{"formula": "Er6Mn23 (Fm-3m, Th6Mn23 type)", "source": "lab-measured", "Curie temperature [K]": 420}